[lab-measured] Y3Ga1.1In0.3Fe3.6O12 (Ia-3d, garnet, 293 K): saturation magnetisation = 0.03 T
[lab-measured] Tm2.15Sm0.85Fe5O12 (film): saturation magnetisation = 0.14 T
[lab-measured] Dy (maximum (low-temperature limit) value): saturation magnetisation = 3.7 T
[lab-measured] Mn3Ga (Fm-3m, film, D0_3, sputtered film on V (001), 300 K): saturation magnetisation = 0.11 T
[lab-measured] Fe0.512Ni0.488 (polycrystal, saturation induction, sintered, 50% Ni taken as wt%): saturation magnetisation = 1.6 T
[lab-measured] Nd2Fe17N2.7 (298 K): saturation magnetisation = 1.6 T
[lab-measured] Eu3Fe5O12 (garnet, 295 K): saturation magnetisation = 0.12 T
[lab-measured] Y3Fe5O12 (polycrystal, 298 K): saturation magnetisation = 0.17 T
[lab-measured] Fe0.65Co0.35 (saturation induction, 35% Co alloy, 298 K): saturation magnetisation = 2.5 T
[lab-measured] Fe0.2Ni0.8 (fcc, 80% Ni, 300 K): saturation magnetisation = 1 T
[lab-measured] Fe4N (Pm-3m, γ', bulk): saturation magnetisation = 1.8 T
[lab-measured] Co (300 K): saturation magnetisation = 1.8 T
[lab-measured] Fe (Im-3m, film, bcc): saturation magnetisation = 2 T
[lab-measured] Fe2O3 (α, weak moment of canted antiferromagnet): saturation magnetisation = 0.003 T
[lab-measured] (MnO)70(Fe2O3)30: saturation magnetisation = 0.25 T
[lab-measured] Y3Fe5O12 (film, epitaxial (111) film, 10 um thick, on Gd3Ga5O12): saturation magnetisation = 0.17 T
[lab-measured] MgFe2O4 (298 K): saturation magnetisation = 0.14 T
[lab-measured] Fe0.737Si0.164Al0.099 (9.5 wt% Si, 5.5 wt% Al): saturation magnetisation = 1 T
[lab-measured] Ni (fcc, 290 K): saturation magnetisation = 0.61 T
[lab-measured] Fe0.512Ni0.488 (fcc, approximate composition of maximum): saturation magnetisation = 1.6 T
[lab-measured] Co0.81Cr0.19 (film, hcp, 100 nm sputtered film on Ge(1)/Si): saturation magnetisation = 0.6 T
[lab-measured] FeCo (approximate value, 50% Co): saturation magnetisation = 2.4 T
[lab-measured] Gd18Fe41Ni41 (amorphous, film, extrapolated to zero field, Gd sublattice dominant, 4.2 K): saturation magnetisation = 0.22 T
[lab-measured] CuFe2O4 (film, spinel, as-sputtered in 100% Ar, 12 mTorr, at 10 kOe, along in film plane, 80 K): saturation magnetisation = 0.38 T